formula & method & unit cell \\
\hline
Co (Fm-3m, fcc, 1493 K) & experiment & a = 3.631 Å \\